By experiment, one obtains for (UO2)8(SO4)(OH)14(H2O)13 (P21, jachymovite) a density of 4.79 g/cm³. Measurements on Na2CO3(H2O)10 (crystallised soda, 298 K) yield a density of 1.446 g/cm³. Measurements on Mg(ClO4)2(H2O)6 yield a density of 1.98 g/cm³. By experiment, one obtains for Ni (cubic close-packed, 298 K) a density of 8.902 g/cm³. Measurements on Ag2S (acanthite, typical average for mineral) yield a density of 7.22 g/cm³. Measurements on Pb(ClO3)2(H2O)1 (monoclinic) yield a density of 4.04 g/cm³. By experiment, one obtains for Ba(UO2)2(PO4)2(H2O)10 (uranocircite, specific gravity of mineral) a density of 3.5 g/cm³. Measurements on BeAlSiO4(OH) (euclase) yield a density of 3.04 g/cm³. Measurements on LaC2 (I4/mmm, CaC2 type) yield a density of 5.319 g/cm³. Measurements on UO2(IO3)2 (291 K) yield a density of 5.22 g/cm³. Measurements on FeTiO3 (ilmenite) yield a density of 4.72 g/cm³. By experiment, one obtains for Na (Im-3m, bcc) a density of 0.97 g/cm³. Measurements on NiB (Cmcm, CrB type) yield a density of 7.13 g/cm³. By experiment, one obtains for HgS (powder, β (black)) a density of 7.73 g/cm³. By experiment, one obtains for Al2S3 (β) a density of 2.47 g/cm³. By experiment, one obtains for CaMn4Si5O15 (rhodonite, natural mineral) a density of 3.6 g/cm³. By experiment, one obtains for Th (Fm-3m, α (fcc), theoretical density from lattice constant, 298 K) a density of 11.72 g/cm³. Measurements on KNaCO3(H2O)6 (monoclinic) yield a density of 1.633 g/cm³. Measurements on Mg7SiB2N8 (low-pressure modification) yield a density of 2.65 g/cm³. By experiment, one obtains for Au (drawn, annealed, 293 K) a density of 19.26 g/cm³. Measurements on Na2SO4 (approximate, 298 K) yield a density of 2.7 g/cm³. Measurements on Ca2NaSi3O8(OH) (pectolite) yield a density of 2.87 g/cm³. Measurements on CaF2 (Fm-3m, fluorite, given as specific gravity) yield a density of 3.18 g/cm³. Measurements on Si2Te3 (hexagonal) yield a density of 4.53 g/cm³. By experiment, one obtains for CaMoO4 (I41/a, scheelite, 298 K) a density of 4.256 g/cm³. By experiment, one obtains for Fe3(PO4)2(OH)2(H2O)6 (ferrostrunzite, measured specific gravity) a density of 2.5 g/cm³. By experiment, one obtains for V2C a density of 5.75 g/cm³. Measurements on K2ZrSi6O15 (P-1, dalyite, calculated from measured cell) yield a density of 2.81 g/cm³. Measurements on Ca (298 K) yield a density of 1.6 g/cm³. Measurements on Mo3Si yield a density of 8.97 g/cm³. By experiment, one obtains for Pa (given as specific gravity) a density of 15.37 g/cm³. Measurements on Pb(UO2)4(PO4)2(OH)4(H2O)7 (Cmcm, renardite) yield a density of 4.34 g/cm³.